Q: What density has been measured for La2NiO4 (Fmmm, powder, from literature cell parameters, 298 K)?
A: 7 g/cm³.

Q: What density has been measured for Fe3O4 (magnetite, mineral, specific gravity)?
A: 5.2 g/cm³.

Task: give the experimental result for KAlSiO4 (P6322, kalsilite, calculated from X-ray cell).
Answer: density 2.6 g/cm³

Q: What density has been measured for PuO2 (ceramic, sintered, zero porosity)?
A: 11 g/cm³.

Q: What density has been measured for KAl3(SO4)2(OH)6 (alunite)?
A: 2.8 g/cm³.

Task: give the experimental result for Fe80B20 (amorphous, melt-spun metallic glass ribbon).
Answer: density 7.4 g/cm³

Q: What density has been measured for CaO (Fm-3m, halite)?
A: 3.4 g/cm³.

Task: give the experimental result for Pb5(GeO4)(VO4)2 (293 K).
Answer: density 7.2 g/cm³

Task: give the experimental result for Fe (99.98% Fe, hydrogen purified).
Answer: density 7.9 g/cm³

Task: give the experimental result for Ta (Im-3m, bcc, 293 K).
Answer: density 17 g/cm³

Q: What density has been measured for TiOBr (293 K)?
A: 4.2 g/cm³.

Task: give the experimental result for Cs3LuI6 (Ce-doped).
Answer: density 4.8 g/cm³

Q: What density has been measured for CrI2 (Cmcm)?
A: 4.9 g/cm³.

Q: What density has been measured for LiNbO3 (R3c, near-stoichiometric composition)?
A: 4.6 g/cm³.

Task: give the experimental result for NaNO3 (nitratine).
Answer: density 2.2 g/cm³

Task: give the experimental result for Cd (cast, 298 K).
Answer: density 8.6 g/cm³

Task: give the experimental result for MgSO4(H2O)7 (specific gravity 60/60 F, 289 K).
Answer: density 1.7 g/cm³

Task: give the experimental result for Rb2TeCl6 (Fm-3m, K2PtCl6 type, under carbon tetrachloride, 298 K).
Answer: density 3.2 g/cm³

Task: give the experimental result for MgO (Fm-3m, NaCl type).
Answer: density 3.6 g/cm³

Task: give the experimental result for MgSiO3 (R-3, ilmenite, 298 K).
Answer: density 3.8 g/cm³

Q: What density has been measured for RbO2?
A: 3.1 g/cm³.

Q: What density has been measured for CdAl2Te4 (I-4)?
A: 5.1 g/cm³.

Task: give the experimental result for HfN (cubic, theoretical (X-ray) density).
Answer: density 14 g/cm³

Task: give the experimental result for As2S3.
Answer: density 3.5 g/cm³

Task: give the experimental result for CrB.
Answer: density 6.1 g/cm³

Task: give the experimental result for Ag3AsS3 (proustite).
Answer: density 5.6 g/cm³

Task: give the experimental result for NbN (ε, hexagonal).
Answer: density 8 g/cm³

Task: give the experimental result for U (orthorhombic).
Answer: density 19 g/cm³

Task: give the experimental result for Ce (P63/mmc, α-La type, 298 K).
Answer: density 6.7 g/cm³

Q: What density has been measured for Pt(NH3)2Cl4 (trans isomer)?
A: 3.3 g/cm³.

Task: give the experimental result for CoTiO3.
Answer: density 5 g/cm³

Task: give the experimental result for Cu2CdGeSe4 (I-42m, α, stannite type).
Answer: density 5.5 g/cm³